Experimental results

formula	unit cell (experimental)
NdK(PO3)4	a = 7.28 Å, b = 8.44 Å, c = 8.01 Å
MnSn2 (I4/mcm, CuAl2 type)	a = 6.66 Å, c = 5.44 Å
Ga3Ho5 (P63/mcm, Mn5Si3 type)	a = 8.57 Å, c = 6.33 Å
Te (hexagonal, A8 type)	a = 4.44 Å, c = 5.91 Å
Ga2S3 (ordered wurtzite superstructure, ordered vacancies, annealed at 1150 C)	c = 18.05 Å
ZnS (hexagonal)	a = 3.81 Å
HgInSe2 (tetragonal)	a = 11.61 Å
MgHo2Se4 (Fd-3m, spinel)	a = 11.48 Å
CuCl (nantokite)	a = 5.42 Å
Tl1.1Ca0.9Ba2Cu2.1O7.1 (Tl1122, primitive tetragonal)	a = 3.85 Å, c = 12.73 Å
Gd4NiB13 (P4/mnc, 298 K)	a = 7.26 Å, c = 7.58 Å
Ta2GaC	c = 13.57 Å
Dy(OH)2Cl (2s orthorhombic Ln(OH)2Cl type)	a = 6.24 Å, b = 3.65 Å, c = 12.62 Å
Nb3Sn (Pm-3n, A15, stoichiometric composition)	a = 5.29 Å
Pb3(SeO3)(SeO2OH)Cl3 (monoclinic)	a = 7.79 Å, b = 5.63 Å, c = 12.41 Å
P (white, 243 K)	a = 18.51 Å